Experimental results

composition	unit cell (experimental)
CsPbI3 (γ, orthorhombic perovskite)	a = 8.86 Å, b = 12.48 Å, c = 8.58 Å
CaAlB3O7 (johachidolite)	a = 7.97 Å, b = 11.72 Å, c = 4.37 Å
MgRhFeO4 (Fd-3m, polycrystal, spinel)	a = 8.44 Å
Ho2S3 (δ)	b = 4 Å
Ti5Si3 (hexagonal)	a = 7.45 Å
Dy6MnGe2S14 (hexagonal)	c = 5.74 Å
KCrF3 (tetragonal distorted perovskite)	a = 6.03 Å, c = 8.02 Å
PdSb2 (pyrite type)	a = 6.45 Å
CdGeAs2 (I-42d, chalcopyrite)	a = 5.94 Å
EuGa2Se4 (orthorhombic, subcell)	a = 10.68 Å, b = 10.81 Å, c = 6.39 Å
Ag0.51Pd0.49 (film, evaporated film annealed at 673 K, composition from X-ray fluorescence)	a = 3.98 Å
NaVO3 (monoclinic cell)	a = 10.53 Å, b = 9.46 Å, c = 5.86 Å
NaCa2Al5Si5O20(H2O)6 (thomsonite)	a = 13.07 Å, b = 13.09 Å, c = 13.25 Å
Ag2CdGeS4 (orthorhombic, larger cell with one axis doubled)	a = 13.74 Å, b = 8.04 Å, c = 6.59 Å
KAgO (I-4, tetragonal, KAgO type)	a = 9.91 Å, c = 5.46 Å
Co (α (hcp), 298 K)	a = 2.5 Å, c = 4.06 Å
U (Im-3m, γ, bcc, high-temperature phase)	a = 3.52 Å
In2Se3 (β, rhombohedral, defect wurtzite)	a = 4.03 Å
Mg2Pb (Fm-3m, anti-fluorite, 298 K)	a = 6.82 Å
Ga3Na2Sb3	a = 26.89 Å, b = 4.28 Å, c = 7.24 Å
Fe2CdO4 (Fd-3m, spinel structure)	a = 8.68 Å
MnOOH (groutite (alpha))	a = 10.76 Å, b = 2.89 Å, c = 4.58 Å
CuSmW2O8 (α-LiPrW2O8 type)	a = 7.41 Å, b = 7.94 Å, c = 7.17 Å
K20Ga6As12.66 (hexagonal)	a = 16.78 Å, c = 5.25 Å